ZnS (P63mc, wurtzite, for Zn-S) by measurement -> bond length 2.3 Å
Sn2S3 (ottemannite, Sn4+ site, shortest distance, for Sn-S) by measurement -> bond length 2.5 Å
CaC2 (I4/mmm, CaC2 type, for C-C) by measurement -> bond length 1.2 Å
CsF (Fm-3m, NaCl structure, for Cs-F, 298 K) by measurement -> bond length 3 Å
KBr (for K-Br) by measurement -> bond length 3.3 Å
BeI2 (for Be-I) by measurement -> bond length 2.4 Å
CaPd(CN)4(H2O)5 (C1-N1, uncertainty about 0.05 A, for C-N) by measurement -> bond length 1.1 Å
NH3BF3 (for B-N) by measurement -> bond length 1.6 Å
SbSI (Pnma, paraelectric (phase I), for Sb-S, 308 K) by measurement -> bond length 2.5 Å
Yb3Fe5O12 (Ia-3d, garnet, tetrahedral Fe site, for Fe-O, 673 K) by measurement -> bond length 1.9 Å
LiNi0.65Co0.15Mn0.2O2 (R-3m, 3b site, shared with some Ni, for Li-O) by measurement -> bond length 2.1 Å
Bi2Mn4O10 (shortest of several Mn-O distances, for Mn-O) by measurement -> bond length 1.8 Å
Sr2Fe0.97V0.03MoO6 (I4/m, powder, double perovskite, Mo-O(1), 2 bonds per octahedron, for Mo-O, 300 K) by measurement -> bond length 2 Å
Cr2MgO4 (Fd-3m, spinel, for Mg-O) by measurement -> bond length 1.9 Å
SrH2 (Pnma, PbCl2 type, mean over 9-coordinate shell, for Sr-H) by measurement -> bond length 2.6 Å
Cu2GeO4 (I41/amd, hausmannite type, for Cu-O) by measurement -> bond length 1.9 Å
TlAsS2 (lorandite, shorter of two As-S distances, for As-S) by measurement -> bond length 2.2 Å
Tl2CO3 (shorter of the listed distances for this pair, for C-O) by measurement -> bond length 1.2 Å
AsOCl3 (equatorial, dimer in solid, for As-Cl) by measurement -> bond length 2.1 Å
Sc2Si2O7 (Fd-3m, pyrochlore-type, six equal Si-O in SiO6 octahedron, for Si-O) by measurement -> bond length 1.8 Å
U2RuSi3 (P6/mmm, hP12-U2RuSi3 type, average structure, puckering of Si rings ignored, for Ru-Si) by measurement -> bond length 2.4 Å
U2N2S (P-3m1, La2O3 type, for U-N) by measurement -> bond length 2.3 Å
TiSb2 (I4/mcm, CuAl2 type, for Sb-Sb) by measurement -> bond length 2.9 Å
YScS3 (Pna21, orthorhombic, shortest of several Y-S distances, for Y-S) by measurement -> bond length 2.7 Å